Values from experiment

As measured, CaCeFe2AlSi3O12(OH) (ferriallanite-(Ce), natural mineral, mixed rare earths) is found to have a unit cell of a = 8.962 Å, b = 5.836 Å, c = 10.182 Å.
As measured, (NH4)4Mo8O26(H2O)4 (triclinic) is found to have a unit cell of c = 7.882 Å.
Ba(Gd0.5Pa0.5)O3 (Fm-3m, (NH4)3FeF6 type ordered perovskite) was studied experimentally, and its unit cell equals a = 8.774 Å.
(NH4)2CuCl4(H2O)2 (P42/mnm, tetragonal) was studied experimentally, and its unit cell equals a = 7.594 Å, c = 7.963 Å.
Ca1.65Mg0.75Mn0.01Fe0.62Al1.92Cr0.09Ti0.01(SiO4)3 (Ia-3d, powder, garnet, natural crystal, microprobe composition) was studied experimentally, and its unit cell equals a = 11.649 Å.
MgTi1.6Zr0.4O5 (pseudobrookite, Cmcm setting, 1293 K) was studied experimentally, and its unit cell equals a = 3.774 Å, c = 10.208 Å.
As measured, Mg3Ca(CO3)4 (R32, huntite, 299 K) is found to have a unit cell of a = 9.498 Å, c = 7.816 Å.
PbSe (film, tangential, 435 nm epitaxial layer on KCl(100), 0.10% strain) was studied experimentally, and its unit cell equals a = 6.131 Å.
Ba2InSbO6 (cubic, doubled perovskite cell) was studied experimentally, and its unit cell equals a = 8.269 Å.
As measured, Hg5In2Te8 (F-43m, sphalerite type) is found to have a unit cell of a = 6.33 Å.
Na2Ca2Al6Si9O30(H2O)8 (mesolite) was studied experimentally, and its unit cell equals a = 56.7 Å, b = 6.54 Å, c = 18.44 Å.
URu2Si2 (body-centred tetragonal) was studied experimentally, and its unit cell equals a = 4.12 Å, c = 9.5 Å.
As measured, Al(OH)3 (nordstrandite) is found to have a unit cell of a = 8.75 Å, b = 5.07 Å, c = 10.24 Å.
As measured, MgF2 (P42/mnm, C4 (rutile) type) is found to have a unit cell of a = 4.65 Å, c = 3.07 Å.
K2Mn5Sb3O16 (tetragonal) was studied experimentally, and its unit cell equals a = 10.24 Å, c = 3.11 Å.
Sm2(SO3)3(H2O)6 (monoclinic) was studied experimentally, and its unit cell equals a = 20.736 Å, b = 7.104 Å, c = 16.498 Å.